Values from experiment

Task: give the experimental result for Y0.7Gd0.3Ba2Cu3O6.68 (ceramic).
Answer: superconducting temperature 80.5 K

Q: What superconducting temperature has been measured for YBa2Cu3O6.7 (orthorhombic, approximate oxygen content, in biphasic sample)?
A: 60 K.

Q: What superconducting temperature has been measured for NbTi?
A: 9.8 K.

Task: give the experimental result for Bi2Sr2Ca2Cu3O10 (ceramic, 2223, susceptibility reaches zero, Pb partly substituted for Bi).
Answer: superconducting temperature 108 K